Laboratory data

## ZnO (film, Al-doped (about 2.8% Al), sputtered, substrate at 300 C)
Measured results
optical gap: 3.39 eV

## SnO (film, tetragonal, indirect Tauc fit, about 4.4 nm thick film, UV-vis absorption)
Measured results
optical gap: 2.4 eV

## SiN1.3 (amorphous, film, LPCVD at 830 C, as-deposited, ellipsometry)
Measured results
optical gap: 4.65 eV

## KSb5S8 (amorphous, glass)
Measured results
optical gap: 1.67 eV

## Zn0.85Mg0.15O (P63mc, film, wurtzite, nominal target composition, UV-Vis transmission)
Measured results
optical gap: 3.44 eV

## Si0.7Ge0.3 (amorphous, film, hydrogenated (a-SiGe:H), Tauc plot)
Measured results
optical gap: 1.5 eV

## SiO2 (quartz, fundamental absorption edge, UV spectroscopy)
Measured results
optical gap: 8.5 eV

## C0.88H0.12 (amorphous, film, a-C:H, 80% sp3, Tauc extrapolation)
Measured results
optical gap: 1.4 eV

## TiO2 (powder, anatase, direct allowed Tauc analysis; undoped powder, diffuse reflectance)
Measured results
optical gap: 3.2 eV

## ZnBi2O6 (diffuse reflectance)
Measured results
optical gap: 1.7 eV

## CuCo2O4 (Fd-3m, powder, spinel, direct transition, 32 nm crystallites, diffuse reflectance)
Measured results
optical gap: 1.38 eV

## CuBi2O4 (UV-vis absorption edge)
Measured results
optical gap: 1.76 eV